## Ti (0 K)
Experimental results
Debye temperature: 426 K

## Cr (for T near half the Debye temperature, calorimetric)
Experimental results
Debye temperature: 430 K

## KCl (fit of Debye model to heat capacity, calorimetric)
Experimental results
Debye temperature: 230 K

## V0.95Fe0.05O2 (from Cp at 50-100 K using Debye function tables, calorimetric, 50 to 100 K)
Experimental results
Debye temperature: 800 K